Q: What Curie temperature has been measured for SrFe12O19 (ceramic)?
A: 450 °C.

Q: What Curie temperature has been measured for AlFe2O4?
A: 339 °C.